Measured properties

[measured] BaTiO3 (ceramic, piezoelectric ceramic): static permittivity = 1200
[measured] CdS (in the basal plane, 300 K): static permittivity = 8.7